Reported measurements

Ni3Al (Pm-3m, L1_2) by measurement -> bulk modulus 179 GPa
LiI (298 K) by measurement -> bulk modulus 17 GPa
FeS2 (pyrite, isotropic polycrystalline average) by measurement -> bulk modulus 147 GPa
MgO (isothermal) by measurement -> bulk modulus 160 GPa
Al2O3 (ceramic, commercial grade AD-995, 298 K) by measurement -> bulk modulus 228 GPa
RbCl (Fm-3m, rock salt, isothermal, from single-crystal elastic constants, 300 K) by measurement -> bulk modulus 15 GPa
TiC0.96 by measurement -> bulk modulus 272 GPa
S (orthorhombic) by measurement -> bulk modulus 7.6 GPa
(Mg0.2Fe0.8)3Al2Si3O12 (Ia-3d, garnet, isothermal, K0' set to 5.45, 298 K) by measurement -> bulk modulus 173 GPa
Au (isothermal, pressure derivative fixed from ultrasonics) by measurement -> bulk modulus 164 GPa
SiC (ceramic, sintered plate, average of nine points) by measurement -> bulk modulus 190 GPa
Mg1.74Fe0.26SiO4 (Imma, wadsleyite, adiabatic) by measurement -> bulk modulus 175 GPa